Laboratory data

Q: What unit cell has been measured for Na2WO4(H2O)2 (orthorhombic)?
A: a = 10.604 Å, b = 13.844 Å, c = 8.455 Å.

Q: What unit cell has been measured for UCo3B2 (P6/mmm, CeCo3B2 type)?
A: a = 4.956 Å, c = 3.072 Å.

Task: give the experimental result for ZnO (P63mc, film, wurtzite, doped, 4% Ga/Zn in spray solution).
Answer: unit cell a = 3.242 Å, c = 5.2 Å

Q: What unit cell has been measured for K2CuCl4(H2O)2 (P42/mnm, mitscherlichite)?
A: a = 7.45 Å, c = 7.88 Å.

Task: give the experimental result for Pb4Ag(PO4)3 (P63/m, powder, apatite-type).
Answer: unit cell a = 9.772 Å, c = 7.21 Å

Task: give the experimental result for Ca (P63/mmc, β, hcp).
Answer: unit cell a = 3.94 Å, c = 6.46 Å

Task: give the experimental result for Rb4C60 (powder, bct, single-phase sample).
Answer: unit cell a = 11.962 Å, c = 11.022 Å

Task: give the experimental result for Nd2Si2O7 (powder, type G (pseudo-orthorhombic, P21/n)).
Answer: unit cell a = 5.391 Å, b = 8.63 Å, c = 12.945 Å

Task: give the experimental result for Na3Bi (hexagonal).
Answer: unit cell c = 9.674 Å

Q: What unit cell has been measured for Tl3CoCl5 (I4/mcm, powder, Cs3CoCl5 type)?
A: a = 8.431 Å, c = 14.5 Å.

Task: give the experimental result for YH3 (hcp).
Answer: unit cell a = 3.67 Å, c = 6.62 Å

Q: What unit cell has been measured for KAl2(AlSi3O10)(OH)2 (powder, 1M muscovite, synthetic, from 060 spacing, minor 2M1 polytype, 293 K)?
A: b = 8.994 Å.